Values from experiment

Ca(OH)2 (portlandite) by measurement -> unit cell a = 3.59 Å, c = 4.91 Å
Na0.891K0.009Ba0.1Nb0.9Ti0.1O3 (ceramic, tetragonal perovskite) by measurement -> unit cell a = 3.92 Å, c = 3.96 Å
Pb2P2S6 (monoclinic) by measurement -> unit cell c = 11.63 Å
Ba2SiO4 (orthorhombic) by measurement -> unit cell a = 5.77 Å, b = 10.19 Å
Sr12Al14O33 (I-43d, cubic) by measurement -> unit cell a = 12.32 Å
YAlO3 (orthorhombic perovskite) by measurement -> unit cell a = 5.33 Å, b = 7.38 Å, c = 5.18 Å
(NH3)K3C60 (face-centred orthorhombic, 298 K) by measurement -> unit cell a = 14.92 Å, b = 14.97 Å, c = 13.69 Å
Li3N (hexagonal) by measurement -> unit cell a = 3.65 Å, c = 3.88 Å
YBa2Cu3O7 (film, bottom layer, PLD on SrTiO3 at 802 C, cation disorder) by measurement -> unit cell c = 11.71 Å
SeMnO3 (powder, orthorhombic perovskite, 298 K) by measurement -> unit cell a = 6.09 Å, b = 7.86 Å, c = 5.14 Å
Al5(PO4)(SO4)(OH)10(H2O)8 (hotsonite, triclinic) by measurement -> unit cell c = 10.55 Å
CsPbBr3 (perovskite-type) by measurement -> unit cell a = 5.87 Å